{"formula": "CaO (300 to 1000 K)", "source": "measured", "linear thermal expansion coefficient [10⁻⁶/K]": 12.4}
{"formula": "TiB2", "source": "measured", "linear thermal expansion coefficient [10⁻⁶/K]": 7}
{"formula": "Cr (electrolytic Cr, annealed at 1000 C, 873 K)", "source": "measured", "linear thermal expansion coefficient [10⁻⁶/K]": 12.04}
{"formula": "Al2O3 (ceramic, 99.7% purity, sintered)", "source": "measured", "linear thermal expansion coefficient [10⁻⁶/K]": 8.5}
{"formula": "Mo5Si3 (543 to 1343 K)", "source": "measured", "linear thermal expansion coefficient [10⁻⁶/K]": 6.7}
{"formula": "InSb (F-43m, sphalerite, 300 K)", "source": "measured", "linear thermal expansion coefficient [10⁻⁶/K]": 4.7}
{"formula": "SiO2 (quartz, 293 K)", "source": "measured", "linear thermal expansion coefficient [10⁻⁶/K]": 13}
{"formula": "ZrBe13 (cubic, 293 to 1700 K)", "source": "measured", "linear thermal expansion coefficient [10⁻⁶/K]": 17.6}
{"formula": "Cd (along c, 293 to 373 K)", "source": "measured", "linear thermal expansion coefficient [10⁻⁶/K]": 56}
{"formula": "CaF2 (Fm-3m, fluorite, 94.4 K)", "source": "measured", "linear thermal expansion coefficient [10⁻⁶/K]": 7.17}
{"formula": "Cu (polycrystal, electrodeposited foil, typical)", "source": "measured", "linear thermal expansion coefficient [10⁻⁶/K]": 16.6}
{"formula": "Mn0.162Ag0.838 (572 K)", "source": "measured", "linear thermal expansion coefficient [10⁻⁶/K]": 22.7}
{"formula": "Cs (Im-3m, bcc, 273 to 299 K)", "source": "measured", "linear thermal expansion coefficient [10⁻⁶/K]": 97}
{"formula": "NiS (200 K)", "source": "measured", "linear thermal expansion coefficient [10⁻⁶/K]": -13.5}
{"formula": "Np (P4/nmm, β, 573 to 813 K)", "source": "measured", "linear thermal expansion coefficient [10⁻⁶/K]": 41}
{"formula": "Mn3Zn0.8Co0.2N (Pm-3m, polycrystal, antiperovskite, negative expansion near magnetic transition, 125 to 180 K)", "source": "measured", "linear thermal expansion coefficient [10⁻⁶/K]": -55.3}
{"formula": "C (P63/mmc, graphite, below 100 °C, along c)", "source": "measured", "linear thermal expansion coefficient [10⁻⁶/K]": 26}
{"formula": "AlN (along a, 293 K)", "source": "measured", "linear thermal expansion coefficient [10⁻⁶/K]": 3.7}
{"formula": "BN (cubic, below 500 C)", "source": "measured", "linear thermal expansion coefficient [10⁻⁶/K]": 4.8}
{"formula": "HfO2 (ceramic, monoclinic, mean up to the stated temperature)", "source": "measured", "linear thermal expansion coefficient [10⁻⁶/K]": 5.8}
{"formula": "Si3N4 (ceramic)", "source": "measured", "linear thermal expansion coefficient [10⁻⁶/K]": 3.8}
{"formula": "Er (averaged over directions, 300 K)", "source": "measured", "linear thermal expansion coefficient [10⁻⁶/K]": 9.5}
{"formula": "ThO2 (Fm-3m, fluorite, 293 to 1473 K)", "source": "measured", "linear thermal expansion coefficient [10⁻⁶/K]": 9.6}
{"formula": "Fe (Fm-3m, austenite (fcc), approximate)", "source": "measured", "linear thermal expansion coefficient [10⁻⁶/K]": 21}